Values from experiment

formula, source, thermal conductivity [W/(m K)]
"Al2O3 (R-3c, sapphire, nominal handbook value)", experimental, 40
"TiO2 (ceramic, corrected to zero porosity, 673 K)", experimental, 3.91
"Yb0.19Co4Sb12 (polycrystal, n-type, nanograined, ball-milled and hot-pressed, 298 K)", experimental, 2.6
"GdVO4 (along a, 92 K)", experimental, 38
"Si0.8Ge0.2 (polycrystal, nanostructured, spark plasma sintered, 9 nm grains, 298 K)", experimental, 2.4
Zn, experimental, 118
"Cd (highest-purity specimen, 500 K)", experimental, 99
Co (1000 K), experimental, 51
"Pb0.689In0.311 (20 wt% In alloy, 358 K)", experimental, 17
"Pu (polycrystal, 150 K)", experimental, 3.6
"Bi (undoped, along c, 300 K)", experimental, 6
"SiC (ceramic, commercial substrate ceramic)", experimental, 267
Bi (173 K), experimental, 12.2
Cu (under normal conditions), experimental, 401
"Nd2S3 (β, 100 K)", experimental, 1.13
"Pd (Fm-3m, fcc)", experimental, 71.2
"Cu11.7Ge0.3Sb4S13 (I-43m, tetrahedrite, lattice part, 665 K)", experimental, 0.6
ScN (cubic), experimental, 27.9
Al (99.99% pure), experimental, 244
"Cu1.98S0.333Se0.333Te0.333 (polycrystal, p-type, spark plasma sintered, 1000 K)", experimental, 0.57
Pb (194 K), experimental, 37
Pt (173 K), experimental, 73
"MoSi2 (tetragonal, 423 K)", experimental, 54.4
Ta5Si3 (293 K), experimental, 9.96
Er (hexagonal), experimental, 15
"Ca2Mg5Si8O22(OH)2 (polycrystal, tremolite, 298 K)", experimental, 4.08
"MgF2 (ceramic, hot pressed, 300 K)", experimental, 14.7
"UO2 (typical value, 1473.2 K)", experimental, 2.8
"SrF2 (Fm-3m, 250 K)", experimental, 11
"Ti2SC (lattice part, 298 K)", experimental, 30
Mg(NO3)2(H2O)6 (solid state), experimental, 0.669
"Er (in the basal plane, 150 K)", experimental, 12